Laboratory data

Experiments find that Ce0.24Au0.50In0.26 (Im-3m, α-Fe type) has a unit cell of a = 3.54 Å. Experiment gives ThO2 (Fm-3m, thorianite, fluorite type) a unit cell of a = 5.6 Å. Experiment gives BiSe (hP12) a unit cell of c = 22.9 Å. Experiment gives Ru (293 K) a unit cell of a = 2.7 Å, c = 4.28 Å. Experiment gives Fe3(PO4)2(H2O)8 (vivianite) a unit cell of a = 10.06 Å, b = 13.41 Å, c = 4.7 Å. Experiment gives ZrV2O7 (cubic 3x3x3 superstructure, 298 K) a unit cell of a = 26.31 Å. Experiment gives HoCrO3 (orthorhombic) a unit cell of c = 7.54 Å. Experiment gives AgGaGe5Se12 (orthorhombic) a unit cell of a = 12.38 Å, b = 23.69 Å, c = 7.12 Å.